Laboratory data

Researchers measured BaB2O4 (β, d21) and found that its second-harmonic coefficient is -2.3 pm/V. Researchers measured GaAs (at 1058 nm, d14) and found that its second-harmonic coefficient is 191 pm/V.